Measured properties

compound, source, elastic constant C11 [GPa]
"NaAlSi3O8 (low albite, x2 parallel to b, x1 perpendicular to b and c)", measured, 69.1
Mg2Si (300 K), measured, 121
LiF (adiabatic), measured, 117.7
"Ca3Al2Si3O12 (grossular, garnet, 99 mol% grossular, 298 K)", measured, 321.7
Pb0.9895Tl0.0105 (77 K), measured, 54.05
"Au (cubic, adiabatic, 298 K)", measured, 186
La3Ga5SiO14 (langasite), measured, 188.49
"NaCl (Fm-3m, rocksalt, adiabatic, 140 K)", measured, 55.6
Hf (73 K), measured, 189.1
"V (cubic, 300 K)", measured, 227.95
"NaCl (cubic, 298 K)", measured, 48.7
"GaAs (F-43m, ZnS type, adiabatic)", measured, 119.2
SrTiO3 (cubic perovskite), measured, 316
"Ca2.79Fe1.54Mg0.09Al0.59Si3O12 (garnet, 298 K)", measured, 281.2
"ZnTe (cubic, 298 K)", measured, 71.34
"PbSe (cubic, 298 K)", measured, 123.7
"AuCd (bcc, ordered)", measured, 90.3
NaCl (rock-salt), measured, 46.8
"ZnSe (F-43m, zincblende, 298 K)", measured, 90
"Co (P63/mmc, α (hcp), adiabatic, 298 K)", measured, 306.28
"Bi (trigonal, 293 K)", measured, 63.5
V3Ge, measured, 297
"ZnO (hexagonal, 293 K)", measured, 207
"Y3Fe2(FeO4)3 (garnet, 298 K)", measured, 268
"(ZrO2)0.8792(Y2O3)0.1208 (cubic, 973 K)", measured, 364.8
Al2O3 (298 K), measured, 495
Ni (298 K), measured, 251.2
Rb (170 K), measured, 2.96
"SiO2 (quartz, X-cut)", measured, 86
LiF, measured, 113
Na0.91Ca0.09Al1.09Si2.91O8 (plagioclase), measured, 74.9
Cu (0 K), measured, 176